Laboratory data

[experimental] CdS ((110) face, crystalline CdS on InP(110), with InP, CdS's edge is higher): size of the conduction band offset = 0.3 eV
[experimental] CdSe (film, with ZnTe, ZnTe's edge is higher): size of the conduction band offset = 1.4 eV
[experimental] ZrO2 (film, ultrathin film on Si, with Si, ZrO2's edge is higher): size of the conduction band offset = 1.7 eV
[experimental] SiO2 (film, ALD film, with GaN, SiO2's edge is higher): size of the conduction band offset = 3 eV
[experimental] Cu2O (film, annealed at 673 K, with CuO, Cu2O's edge is higher): size of the conduction band offset = 0.96 eV
[experimental] MoS2 (monolayer, monolayer heterobilayer with finite twist angle, at K, with WSe2, WSe2's edge is higher): size of the conduction band offset = 0.76 eV
[experimental] InP (with In0.53Ga0.47As): size of the conduction band offset = 0.25 eV
[experimental] Al2O3 (film, atomic layer deposited oxide with 7.0 eV gap, with Si, Al2O3's edge is higher): size of the conduction band offset = 2.2 eV
[experimental] Bi2Te3 ((111) face, type-I interface on CdTe(111), with CdTe, CdTe's edge is higher): size of the conduction band offset = 1.1 eV
[experimental] SiO2 (amorphous, film, approximate, with Si, SiO2's edge is higher): size of the conduction band offset = 3.1 eV
[experimental] In0.49Ga0.51P (disordered InGaP, lattice-matched, with GaAs, In0.49Ga0.51P's edge is higher): size of the conduction band offset = 0.22 eV
[experimental] Pb0.927Eu0.073Te (film, multiple quantum well barrier height, with PbTe, Pb0.927Eu0.073Te's edge is higher): size of the conduction band offset = 0.17 eV